Researchers measured Fe(H2O)6SnCl6 (J6_1 type) and found that its unit cell is a = 10.7 Å, c = 10.97 Å.
When LiNiVO4 (Fd-3m, spinel) is measured, the unit cell is a = 8.215 Å.
When CuLa3GeS7 (hexagonal) is measured, the unit cell is c = 5.83 Å.
When LaFeSn2 (CeNiSi2 type) is measured, the unit cell is a = 4.511 Å, b = 17.81 Å, c = 4.511 Å.